Laboratory data

- CeMg3 (cubic): unit cell (experimental) a = 7.388 Å
- BaZrO3 (perovskite, cubic or pseudocubic perovskite cell): unit cell (experimental) a = 4.193 Å
- P4S3 (orthorhombic): unit cell (experimental) c = 13.72 Å
- Pt (Fm-3m, film, fcc): unit cell (experimental) a = 3.89 Å
- HfS3 (ZrSe3 type): unit cell (experimental) a = 5.09 Å, b = 3.59 Å, c = 8.96 Å
- InTeCl (InTeCl type): unit cell (experimental) a = 7.42 Å, b = 14.06 Å, c = 7.07 Å
- SrBi2(Ta0.975W0.025)2O9 (ceramic, layered perovskite): unit cell (experimental) a = 5.531 Å, b = 5.52 Å, c = 25.108 Å
- NH4MgPO4(H2O)6 (struvite): unit cell (experimental) a = 6.1 Å, b = 6.98 Å, c = 11.2 Å
- AuI (P42/ncm, AuI type, tetragonal): unit cell (experimental) a = 4.36 Å
- Bi (hexagonal): unit cell (experimental) a = 4.55 Å
- U (Im-3m, γ, bcc, 1078 K): unit cell (experimental) a = 3.525 Å
- K2Hg3Ge2S8 (α, orthorhombic): unit cell (experimental) a = 19.082 Å
- Ni3W3C (Fd-3m, θ (E9_3)): unit cell (experimental) a = 11.217 Å
- CrNiTa (P63/mmc, MgZn2 type (C14)): unit cell (experimental) a = 4.855 Å, c = 7.888 Å
- ZnPd(CN)6 (cubic Prussian Blue type): unit cell (experimental) a = 10.58 Å
- Cd(IO3)2 (powder, ζ): unit cell (experimental) a = 8.467 Å, b = 11.437 Å, c = 14.443 Å